Measured properties

According to lab measurements, Cu2NiSn3S8 (cubic) has a density of 4.85 g/cm³.
According to lab measurements, HgGa2Se4 (tetragonal) has a density of 6.185 g/cm³.
According to lab measurements, Cr2AlC (polycrystal, dense hot-pressed sample) has a density of 5.17 g/cm³.
According to lab measurements, RbCr(SO4)2(H2O)12 (alum) has a density of 1.97 g/cm³.
In the laboratory, Ho2(SO4)3(H2O)8 (X-ray density) shows a density of 3.15 g/cm³.
In the laboratory, Cs2PdCl4 (P4/mmm, tetragonal) shows a density of 3.39 g/cm³.
According to lab measurements, Au0.899Pt0.101 has a density of 19.5 g/cm³.
In the laboratory, P (cubic) shows a density of 1.83 g/cm³.
In the laboratory, MnGa2S4 (Pna21, β, quenched from 950-1000 C) shows a density of 3.54 g/cm³.
In the laboratory, PbS (galena, approximate, natural mineral) shows a density of 7.5 g/cm³.
In the laboratory, CsNO3 (298 K) shows a density of 3.7 g/cm³.
According to lab measurements, Na(UO2)(AsO4)(H2O)3.5 (sodium uranospinite) has a density of 3.68 g/cm³.
According to lab measurements, As2O3 (amorphous) has a density of 3.79 g/cm³.
According to lab measurements, Ca (given as relative density) has a density of 1.54 g/cm³.
According to lab measurements, Li4PuO5 (tetragonal) has a density of 5.84 g/cm³.
According to lab measurements, EuPbBi2S5 (orthorhombic, experimental density) has a density of 6.5 g/cm³.